Measured properties

compound	standard entropy (measured) [J/(mol K)]
GdVO3 (298 K)	108.2
BaUO4 (298 K)	178.1